compound, source, linear thermal expansion coefficient [10⁻⁶/K]
"C (amorphous, glassy carbon, 500 K)", lab-measured, 3.3
"W (mean, mostly over 0-100 C)", lab-measured, 4.5
"Ni (commercially pure, 293 to 813 K)", lab-measured, 16.7
"SiO2 (amorphous, fused silica, 473 to 673 K)", lab-measured, 0.67
"Si3N4 (P63, polycrystal, β, 273 to 1273 K)", lab-measured, 3.39
"Mg2Al4Si5O18 (cordierite, along a, 298 to 1073 K)", lab-measured, 2.5
ZrB2 (mean coefficient), lab-measured, 6.2
"Si3N4 (ceramic, α, mean up to this temperature)", lab-measured, 3.7
"Si3N4 (P31c, polycrystal, α, 273 to 1273 K)", lab-measured, 3.64
"Ca0.15Fe0.85SiO3 (pyroxene, d100 spacing, along a*, 297 to 773 K)", lab-measured, 8.9
"Mg (polycrystal, sintered and hot-extruded, 98.5% purity)", lab-measured, 28.6
"SiO2 (α-quartz, first-order coefficient at reference temperature, along a)", lab-measured, 13.71
"Cr (body centered cubic, 298 K)", lab-measured, 6.49
ZrC0.75 (298 to 1273 K), lab-measured, 7.36
"MgCO3 (magnesite, in the basal plane, 298 K)", lab-measured, 5.5
"Cu (polycrystal, electrodeposited, sulfate bath without additives, 293 to 473 K)", lab-measured, 17.1